{"formula": "C (graphite, for C-C)", "source": "measured", "bond length [Å]": 1.4}
{"formula": "CsCl2I (R-3m, CsCl2I type, for Cs-Cl)", "source": "measured", "bond length [Å]": 3.7}
{"formula": "Eu2Si2O7 (Pna21, E-type, mean of sevenfold coordination, second Eu site, for Eu-O)", "source": "measured", "bond length [Å]": 2.4}
{"formula": "CaB2O4 (IV, mean over BO4 tetrahedra, for B-O)", "source": "measured", "bond length [Å]": 1.5}
{"formula": "Ca5(SiO4)2(OH)2 (calcium chondrodite, average over Ca coordination polyhedra, for Ca-O)", "source": "measured", "bond length [Å]": 2.4}
{"formula": "UAl8Fe4 (I4/mmm, ThMn12 type, for Al-Al)", "source": "measured", "bond length [Å]": 2.7}
{"formula": "Mn (Im-3m, δ (bcc), for Mn-Mn, 1413 K)", "source": "measured", "bond length [Å]": 2.7}
{"formula": "MgSiO3 (R-3, ilmenite type, average over octahedron, for Mg-O)", "source": "measured", "bond length [Å]": 2.1}
{"formula": "CaBe2P2O8 (P21/c, hurlbutite, Ca-O4, for Ca-O)", "source": "measured", "bond length [Å]": 2.4}
{"formula": "RhAs3 (Im-3, skutterudite, longer edge of anion ring, for As-As, 298 K)", "source": "measured", "bond length [Å]": 2.6}
{"formula": "RbCl (for Rb-Cl)", "source": "measured", "bond length [Å]": 3.3}
{"formula": "YBa2Cu3O6.40 (P4/mmm, powder, tetragonal, Cu1-O1 bond, O1 partly occupied, for Cu-O, 296 K)", "source": "measured", "bond length [Å]": 1.9}
{"formula": "Ni(UO2)2(VO4)2(H2O)4 (Pnma, for V-O)", "source": "measured", "bond length [Å]": 1.6}
{"formula": "Fe2Zr (crystallographic value, for Zr-Fe)", "source": "measured", "bond length [Å]": 2.9}
{"formula": "YBa2Cu4O8 (Cmmm, Y-124, Y-O3 site pair, for Y-O)", "source": "measured", "bond length [Å]": 2.4}
{"formula": "Cs2S6 (for Cs-S)", "source": "measured", "bond length [Å]": 3.5}
{"formula": "Ag(NH3)2Ag(NO2)2 (ammine nitrogen, for Ag-N)", "source": "measured", "bond length [Å]": 2.1}
{"formula": "Pu3In (Pm-3m, powder, AuCu3 type, incompletely ordered, for Pu-In)", "source": "measured", "bond length [Å]": 3.3}
{"formula": "LuRuB2 (orthorhombic LuRuB2 type, within metal plane, for Ru-Ru)", "source": "measured", "bond length [Å]": 3}
{"formula": "Cs3Mo2Br9 (bridging halogen, for Mo-Br)", "source": "measured", "bond length [Å]": 2.6}
{"formula": "Ho3Fe5O12 (Ia-3d, garnet, octahedral Fe site, for Fe-O, 673 K)", "source": "measured", "bond length [Å]": 2}
{"formula": "CaFe3Si2O8(OH) (P21/c, ilvaite, monoclinic, average over Fe(A1) octahedron, Fe2+, for Fe-O)", "source": "measured", "bond length [Å]": 2.1}
{"formula": "As2O3 (for As-O)", "source": "measured", "bond length [Å]": 1.8}
{"formula": "As (for As-As)", "source": "measured", "bond length [Å]": 2.5}